Laboratory data

Measurements on SrF2 (divalent rare-earth ion, photoionization threshold, for Tm, 77 K) yield a defect level below the conduction band of 2.3 eV.